Measured properties

composition, source, size of the valence band offset [eV]
"GaN (GaN/InN order; depends on growth order, with InN)", experimental, 0.59